Reported measurements

By experiment, one obtains for CoSO4(H2O)6 (at 589 nm, least principal value) a refractive index of 1.5. By experiment, one obtains for KAlSi3O8 (P-1, at 589 nm, microcline, middle principal value) a refractive index of 1.5. Measurements on LiGaO2 (at 500 nm, least principal value) yield a refractive index of 1.7. Measurements on KAl2(PO4)2OH(H2O)4 (at 589 nm, minyulite, middle principal value) yield a refractive index of 1.5. Measurements on CaCO3 (R-3c, at 589 nm, calcite, greatest principal value) yield a refractive index of 1.7. Measurements on Ba(UO2)2(PO4)2(H2O)6 (at 589 nm, uranocircite, along c) yield a refractive index of 1.6. By experiment, one obtains for Ca2Mg5Si8O22(OH)2 (C2/m, at 589 nm, tremolite, middle principal value) a refractive index of 1.6. Measurements on SrCuSi4O10 (at 589 nm, wesselsite, in the basal plane) yield a refractive index of 1.6. By experiment, one obtains for TlAlSiO4 (at 589 nm, middle principal value) a refractive index of 1.8. Measurements on CaZrSi3O9(H2O)2 (at 589 nm, calcium catapleiite, in the basal plane) yield a refractive index of 1.6. By experiment, one obtains for Li2SiO3 (at 589 nm, greatest principal value) a refractive index of 1.6. Measurements on NH4B5O8(H2O)4 (Aea2, at 589 nm, middle principal value) yield a refractive index of 1.4. Measurements on CaWO4 (at 589 nm, scheelite, anisotropic crystal) yield a refractive index of 1.9. Measurements on TiO2 (I41/amd, anatase, visible light, in the basal plane, 300 K) yield a refractive index of 2.5. By experiment, one obtains for NaNd(SO4)2(H2O) (at 589 nm, middle principal value) a refractive index of 1.6. Measurements on Sr(NO2)2(H2O) (at 589 nm) yield a refractive index of 1.6. Measurements on Al2Si2O5(OH)4 (at 589 nm, nacrite, mean index, oriented aggregate) yield a refractive index of 1.6. By experiment, one obtains for YF3 (film, at 550 nm) a refractive index of 1.5. By experiment, one obtains for GaN (film, at 1240 nm, at 1 eV; epitaxial on sapphire) a refractive index of 2.3. By experiment, one obtains for SbF3 (at 589 nm, greatest principal value) a refractive index of 1.7. Measurements on NaAlSi3O8 (at 589 nm, low albite (triclinic, ordered), least principal value) yield a refractive index of 1.5. Measurements on LiNbO3 (at 632.8 nm, doped 0.34 at% Nd, 2.56 mol% MgO, along c) yield a refractive index of 2.2. By experiment, one obtains for (NH4)2Fe(SO4)2(H2O)6 (monoclinic, green light, middle principal value) a refractive index of 1.5. By experiment, one obtains for TlBr (at 650 nm) a refractive index of 2.4.